Experimental results

In the laboratory, Ho (hR3 (Sm type), to hP4 (La type), 298 K) shows a transition pressure of 19.5 GPa. According to lab measurements, RbH (Fm-3m, NaCl (B1), to CsCl (B2) structure) has a transition pressure of 2.2 GPa. According to lab measurements, Dy (hP2 (Mg type), to hR3 (Sm type), 298 K) has a transition pressure of 7 GPa. According to lab measurements, CuGeO3 (monoclinic, to orthorhombic, solid NaCl medium) has a transition pressure of 18.4 GPa.